{"formula": "GdP (Fm-3m, NaCl type, for Gd)", "source": "lab-measured", "effective paramagnetic moment [μB]": 7.7}
{"formula": "Co2VAl (L2_1/B2, partial B2 disorder, for Co)", "source": "lab-measured", "effective paramagnetic moment [μB]": 1.64}